Bi0.26Tl0.74 | measured | superconducting temperature 4.4 K